{"formula": "NiSO4(H2O) (mean over 16-100 C, 289 to 373 K)", "source": "lab-measured", "heat capacity [J/(mol K)]": 160}
{"formula": "UO2 (Fm-3m, fluorite, 298 K)", "source": "lab-measured", "heat capacity [J/(mol K)]": 64}
{"formula": "FeS (298 K)", "source": "lab-measured", "heat capacity [J/(mol K)]": 51}
{"formula": "La (273 to 373 K)", "source": "lab-measured", "heat capacity [J/(mol K)]": 26}
{"formula": "Pb (288 K)", "source": "lab-measured", "heat capacity [J/(mol K)]": 26}
{"formula": "Sb (mean over 0-100 C, 273 to 373 K)", "source": "lab-measured", "heat capacity [J/(mol K)]": 25}
{"formula": "Ti (298.15 K)", "source": "lab-measured", "heat capacity [J/(mol K)]": 25}
{"formula": "MgO (300 K)", "source": "lab-measured", "heat capacity [J/(mol K)]": 38}
{"formula": "NbO2 (α, 298.15 K)", "source": "lab-measured", "heat capacity [J/(mol K)]": 57}
{"formula": "MnSiO3 (rhodonite, 298 K)", "source": "lab-measured", "heat capacity [J/(mol K)]": 86}
{"formula": "Nd (298 K)", "source": "lab-measured", "heat capacity [J/(mol K)]": 28}
{"formula": "P (white, 298 K)", "source": "lab-measured", "heat capacity [J/(mol K)]": 24}
{"formula": "PbCl2 (298 K)", "source": "lab-measured", "heat capacity [J/(mol K)]": 77}
{"formula": "Ag2O (298.15 K)", "source": "lab-measured", "heat capacity [J/(mol K)]": 65}
{"formula": "GaAs (F-43m, zincblende, 298 K)", "source": "lab-measured", "heat capacity [J/(mol K)]": 50}
{"formula": "SiC (hexagonal, 298 K)", "source": "lab-measured", "heat capacity [J/(mol K)]": 27}